Reported measurements

composition, source, Curie-Weiss temperature [K]
"CeRu4Sn6 (high-temperature Curie-Weiss fit, field 0.4 T, in the basal plane)", experimental, -155
Ce (polycrystalline average), experimental, -42
"Bi0.5Sr0.25Pb0.25Fe0.5Mn0.25Ti0.25O3 (ceramic, double perovskite)", experimental, 49
MnSe, experimental, -250
"Dy (P63/mmc, hcp)", experimental, 151
"Ho (P63/mmc, hcp, Curie-Weiss fit above 140 K, along a)", experimental, 88
TbCo2B2C (along a), experimental, 14
"Ce2Sn5 (Ce2Sn5 type, for Ce)", experimental, -160
Eu (bcc), experimental, 108
"ErSb (Fm-3m, NaCl type)", experimental, -3
"KMnCl3 (β, fit above 24.3 K)", experimental, 1.5
"NdCr4Al8 (I4/mmm, ThMn12 type)", experimental, -11
NaVF3 (distorted perovskite), experimental, -52
"TmNiSn (Pnma, TiNiSi type)", experimental, -4
"Tm (P63/mmc, hcp)", experimental, 20
"Li2MnF5 (Curie-Weiss fit, high-temperature region)", experimental, -66
GdAs, experimental, -12
"Ho4Au (amorphous, splat-cooled foil, high-temperature Curie-Weiss fit)", experimental, 50
Pb0.98Mn0.02S (Curie-Weiss fit with diamagnetic host term), experimental, -1.8
EuZn2 (CaZn2 type), experimental, 45
TbN, experimental, 34
"VOF (P42/mnm, rutile)", experimental, -10
NiS2 (pyrite), experimental, -1500
Mg0.3Mn0.7WO4, experimental, -52